Experimental results

Task: give the experimental result for Ca3Al2O6 (300 K).
Answer: volume thermal expansion coefficient 19.5 10⁻⁶/K

Q: What volume thermal expansion coefficient has been measured for Fe2O3 (R-3c, α-Al2O3 type (trigonal), 298 K)?
A: 32.88 10⁻⁶/K.

Task: give the experimental result for Mg2Si2O6 (Pbca, orthoenstatite, mean from room temperature).
Answer: volume thermal expansion coefficient 42.3 10⁻⁶/K

Q: What volume thermal expansion coefficient has been measured for BiCl3 (293 to 423 K)?
A: 167 10⁻⁶/K.

Task: give the experimental result for Sn (282 to 345 K).
Answer: volume thermal expansion coefficient 70 10⁻⁶/K

Task: give the experimental result for Se (298 K).
Answer: volume thermal expansion coefficient 111 10⁻⁶/K

Task: give the experimental result for MgAl2O4 (1000 K).
Answer: volume thermal expansion coefficient 29.4 10⁻⁶/K

Task: give the experimental result for NaAlSi3O8 (albite).
Answer: volume thermal expansion coefficient 25 10⁻⁶/K

Q: What volume thermal expansion coefficient has been measured for CaCO3 (calcite, 293 to 673 K)?
A: 20.1 10⁻⁶/K.

Q: What volume thermal expansion coefficient has been measured for TiO2 (rutile, 298 to 1883 K)?
A: 28.9 10⁻⁶/K.

Q: What volume thermal expansion coefficient has been measured for Zn (100 K)?
A: 70.8 10⁻⁶/K.

Task: give the experimental result for Cd.
Answer: volume thermal expansion coefficient 93 10⁻⁶/K